Experimental results

When Pb0.99In0.01Te (film, 3e+18 carriers per cm³, n-type, polycrystalline film on polyimide, 300 K) is measured, the thermal conductivity is 1.5 W/(m K).
Researchers measured Mo2B5 (rhombohedral/hexagonal) and found that its thermal conductivity is 27 W/(m K).
When Au (bonding wire) is measured, the thermal conductivity is 294 W/(m K).
When Fe (Im-3m, bcc, 293 to 373 K) is measured, the thermal conductivity is 78 W/(m K).
Researchers measured TlBr (316 K) and found that its thermal conductivity is 0.59 W/(m K).
When Ru0.5Pd0.5Sb3 (Im-3, skutterudite, lattice part, approximate) is measured, the thermal conductivity is 1.4 W/(m K).
When Mg (273 K) is measured, the thermal conductivity is 165 W/(m K).
When Hf (200 K) is measured, the thermal conductivity is 24 W/(m K).
When Bi2Te3 (370 K) is measured, the thermal conductivity is 4.6 W/(m K).
Researchers measured Sn (273 K) and found that its thermal conductivity is 66 W/(m K).
When UO2 (approximate value, 1000 K) is measured, the thermal conductivity is 4.5 W/(m K).
Researchers measured NH4Br (solid, sample pressed at 8000 atm, 83 K) and found that its thermal conductivity is 6.7 W/(m K).
When GaAs (77 K) is measured, the thermal conductivity is 300 W/(m K).
When InSb (zincblende, 298 K) is measured, the thermal conductivity is 17 W/(m K).
Researchers measured SiC (1673 K) and found that its thermal conductivity is 15 W/(m K).
Researchers measured Al2O3 (ceramic, 99.5% alumina substrate, sp gr 3.89) and found that its thermal conductivity is 33 W/(m K).